According to lab measurements, BN (ceramic, hexagonal, hot-pressed, parallel to pressing direction, 298 K) has a Young's modulus of 91 GPa. In the laboratory, Fe72.5Ga27.5 (Im-3m, A2, along [111]) shows a Young's modulus of 265 GPa. According to lab measurements, Re (hcp, 293 K) has a Young's modulus of 460 GPa. According to lab measurements, AlN (ceramic, 220 W/m/K grade substrate) has a Young's modulus of 310 GPa.